Experimental results

According to lab measurements, NpP (NaCl type, smaller of two moments in 3+3- structure, for Np) has an ordered moment of 1.8 μB. In the laboratory, CrAs (Pnma, MnP type, double helix, for Cr) shows an ordered moment of 1.67 μB. According to lab measurements, La0.6Sr0.4FeO2.830 (powder, air-quenched from 1300 C, for Fe, 298 K) has an ordered moment of 3.26 μB. In the laboratory, FePd3 (Fm-3m, disordered fcc, atomically disordered, for Fe) shows an ordered moment of 2.98 μB. In the laboratory, Fe3Al (ordered superlattice, FeII site, 8 Fe neighbours, for Fe) shows an ordered moment of 2.14 μB. According to lab measurements, TbIr2Si2 (I, for Tb) has an ordered moment of 8.1 μB. According to lab measurements, Co2MnSn (Fm-3m, L2_1, for Co) has an ordered moment of 0.75 μB. In the laboratory, La0.6Sr0.4FeO2.962 (powder, rhombohedral, air-quenched from 900 C, for Fe, 298 K) shows an ordered moment of 2.07 μB. According to lab measurements, NiF2 (for Ni) has an ordered moment of 2 μB. According to lab measurements, NpAs2 (P4/nmm, ZrSiS type, for Np) has an ordered moment of 1.45 μB. According to lab measurements, LaTiO3 (Pnma, powder, G-type antiferromagnet, for Ti, 10 K) has an ordered moment of 0.45 μB. According to lab measurements, NiO (NaCl type, low temperature, for Ni) has an ordered moment of 1.8 μB.